Experimental results

Cu (fcc, electrical conductivity, 300 K) | experimental | resistivity 1.7 μΩ cm
Nb (298 K) | experimental | resistivity 15 μΩ cm
Cu (293 K) | experimental | resistivity 1.8 μΩ cm
Mg (273 K) | experimental | resistivity 4 μΩ cm
Pt0.91W0.09 | experimental | resistivity 74 μΩ cm
Re (not corrected for thermal expansion, 1500 K) | experimental | resistivity 81 μΩ cm
Cu (conductivity, electrolytic, drawn and annealed in hydrogen, 195 K) | experimental | resistivity 1 μΩ cm
Cu0.879Au0.121 (400 K) | experimental | resistivity 8 μΩ cm
HfC (Fm-3m, NaCl type, sample may be porous (about 80% dense), 160 K) | experimental | resistivity 45 μΩ cm
Al (wire, 293 K) | experimental | resistivity 2.8 μΩ cm
Fe (conductivity, commercial ingot iron, 298 K) | experimental | resistivity 9.3 μΩ cm
Yb (solid at melting point, 1097 K) | experimental | resistivity 74 μΩ cm